Measured properties

SrO (Fm-3m, rock salt, isothermal, 298 K) by measurement -> bulk modulus 89.26 GPa
Mg0.88Fe0.12SiO3 (orthorhombic perovskite, isothermal) by measurement -> bulk modulus 266 GPa
CaMgSiO4 (Pnma, monticellite (olivine), isothermal, K' fixed at 4, natural crystal with minor Fe, 300 K) by measurement -> bulk modulus 113 GPa
Ta4AlC3 by measurement -> bulk modulus 261 GPa
NaCl (isothermal, 298 K) by measurement -> bulk modulus 23.68 GPa
FeO (polycrystal, wüstite, adiabatic, polycrystalline average, 298 K) by measurement -> bulk modulus 153 GPa
Hg0.8Mn0.2Te (F-43m, zincblende) by measurement -> bulk modulus 40.8 GPa
Al2O3 (R-3c, ceramic, α, 99.5% purity commercial ceramic) by measurement -> bulk modulus 228 GPa
Zn (zero-temperature value, 0 K) by measurement -> bulk modulus 66.1 GPa
MgO (adiabatic, from single-crystal elastic constants, 300 K) by measurement -> bulk modulus 162.8 GPa
Ti (hexagonal, from single-crystal elastic constants, Voigt and Reuss equal, 1073 K) by measurement -> bulk modulus 97.1 GPa
MgO (adiabatic, from single-crystal elastic constants, 243 K) by measurement -> bulk modulus 163.1 GPa
LiI (Fm-3m, rocksalt, room-temperature data, 298 K) by measurement -> bulk modulus 19.2 GPa
CaTe by measurement -> bulk modulus 42 GPa
InSb (from single-crystal elastic constants, 300 K) by measurement -> bulk modulus 46.5 GPa
Zn (300 K) by measurement -> bulk modulus 59.8 GPa